{"formula": "Pa (α, tetragonal)", "source": "lab-measured", "unit cell": "a = 3.931 Å, c = 3.236 Å"}
{"formula": "Al0.512Ni0.487Nb0.001 (Pm-3m, polycrystal, B2)", "source": "lab-measured", "unit cell": "a = 2.882 Å"}
{"formula": "NaSbSe2 (Fm-3m, β, NaCl type, high-temperature modification)", "source": "lab-measured", "unit cell": "a = 5.965 Å"}
{"formula": "ZrP2", "source": "lab-measured", "unit cell": "a = 6.494 Å, b = 3.513 Å, c = 8.744 Å"}
{"formula": "RbCdCl3 (NH4CdCl3 type)", "source": "lab-measured", "unit cell": "a = 14.93 Å, b = 9.01 Å, c = 4.01 Å"}
{"formula": "AlB2 (P6/mmm, AlB2 type)", "source": "lab-measured", "unit cell": "a = 3.006 Å, c = 3.247 Å"}
{"formula": "KNO3 (aragonite type)", "source": "lab-measured", "unit cell": "b = 6.426 Å, c = 5.418 Å"}
{"formula": "Ti (hcp, 298 K)", "source": "lab-measured", "unit cell": "a = 2.95 Å, c = 4.68 Å"}